Take the band gap of CsZnLaTe₃ to be around 2.12 eV.

La₂Te₃ has a 1.4 eV band gap.